Measured properties

composition & method & linear thermal expansion coefficient [10⁻⁶/K] \\
\hline
MgF2 & experiment & 11.5 \\
C (Fd-3m, diamond, 300 K) & experiment & 1.25 \\
Be (293 K) & experiment & 10.97 \\
Co (mean from 0 °C, 273.15 to 373.15 K) & experiment & 12.3 \\
CaCO3 (aragonite, along c, 273 to 373 K) & experiment & 33 \\
ZrSiO4 & experiment & 4.57 \\
Cr2O3 (powder, 323 to 723 K) & experiment & 7.21 \\
Ca (below 300 C) & experiment & 22 \\
NH4Br (solid, 300 K) & experiment & 59.3 \\
AlPO4 (low cristobalite, orthorhombic, mean below transition to cubic phase, along a) & experiment & 27.4 \\
KAl2(AlSi3O10)(OH)2 (muscovite, natural mineral, parallel to cleavage plane, in the basal plane) & experiment & 8.8 \\
HfB2 (ceramic, mean up to the stated temperature) & experiment & 5.3 \\
Si (film, doped polysilicon, about 16 ohm/square, 293 to 673 K) & experiment & 2.95 \\
BeAl2O4 (chrysoberyl, along bisector of obtuse angle of optic axes, 313 K) & experiment & 6.01 \\
MgF2 (P42/mnm, rutile) & experiment & 11 \\
Si3N4 (ceramic, β, mean up to this temperature) & experiment & 3.1 \\